Zn4Sb3 (β, p-type, approximate, 298 K) by measurement -> thermal conductivity 0.9 W/(m K)
Mo (373 K) by measurement -> thermal conductivity 138 W/(m K)
SiO2 (amorphous, amorphous silica, 298 K) by measurement -> thermal conductivity 1.36 W/(m K)
H2O (ice, 223.15 K) by measurement -> thermal conductivity 2.77 W/(m K)